## LiCsF2 (reported as congruent, but congruency not firmly established)
Measured results
melting point: 494 °C

## CoSi2 (cubic)
Measured results
melting point: 1330 °C

## GaBr3 (Pbca)
Measured results
melting point: 124 °C

## K3Ti2Cl9 (incongruent (peritectic))
Measured results
melting point: 574 °C

## KSr2Br5 (5% Eu-doped)
Measured results
melting point: 575 °C

## Ag0.564Mg0.436 (Pm-3m, B2, solidus)
Measured results
melting point: 809 °C

## Tl4SnSe4 (congruent)
Measured results
melting point: 426 °C

## VS (P63/mmc, B8)
Measured results
melting point: 1900 °C

## Pu2C3
Measured results
melting point: 2050 °C

## MnAlGe (P4/nmm, tetragonal)
Measured results
melting point: 786 °C

## Ag16Ge3Te11 (incongruent)
Measured results
melting point: 610 °C

## NiSb
Measured results
melting point: 1160 °C